Laboratory data

formula, source, unit cell
Ba0.57Na0.43B6 (cubic hexaboride), lab-measured, a = 4.232 Å
"Ca(Ho0.5Nb0.5)O3 (perovskite, monoclinic)", lab-measured, "a = 4.02 Å, b = 4.02 Å, c = 4.02 Å"
NiCr2O4 (distorted spinel), lab-measured, "a = 8.248 Å, c = 8.454 Å"
"Cu (cF4, 298 K)", lab-measured, a = 3.615 Å
"KO2 (I4/mmm, C11, CaC2 type, face-centred tetragonal cell)", lab-measured, a = 5.7 Å
"TaN (ε, hexagonal B35, 298 K)", lab-measured, "a = 5.191 Å, c = 2.906 Å"
"AsI3 (R-3, BiI3 type)", lab-measured, a = 7.208 Å
GaN (β), lab-measured, a = 4.52 Å
"YbC2 (I4/mmm, α, tetragonal CaC2 type)", lab-measured, "a = 3.638 Å, c = 6.112 Å"
CrSi2 (hexagonal), lab-measured, c = 6.351 Å
"CdTe (F-43m, zinc blende)", lab-measured, a = 6.483 Å
"Au3Y3Sb4 (I-43d, Au3Y3Sb4 type)", lab-measured, a = 9.821 Å
Cs2UO2Cl4, lab-measured, "a = 11.92 Å, b = 7.71 Å, c = 5.83 Å"
"GdN (Fm-3m, rocksalt)", lab-measured, a = 4.98 Å
"BiOCl (P4/nmm, bismoclite)", lab-measured, "a = 3.9 Å, c = 7.38 Å"
"Bi2O3 (ceramic, γ, body-centred cubic, contains a little dissolved Zn, in ZnO varistor ceramic)", lab-measured, a = 10.19 Å
HgBa2CaCu2O6 (tetragonal 1212), lab-measured, "a = 3.86 Å, c = 12.6 Å"
"CrS (P63/mmc, NiAs type (B8))", lab-measured, c = 5.71 Å
La1.5Ca0.5CoO4, lab-measured, c = 12.313 Å
"Ag1.55Cu0.45S (jalpaite, tetragonal, form III, 298 K)", lab-measured, "a = 8.673 Å, c = 11.756 Å"
"RbC60 (body-centred orthorhombic, 298 K)", lab-measured, "a = 9.138 Å, b = 10.107 Å, c = 14.233 Å"
VOCl2 (orthorhombic cell), lab-measured, "a = 3.842 Å, b = 11.761 Å, c = 3.383 Å"
Sr(Mg0.5Os0.5)O3 (tetragonal perovskite), lab-measured, "a = 7.86 Å, c = 7.92 Å"
Ca, lab-measured, a = 5.59 Å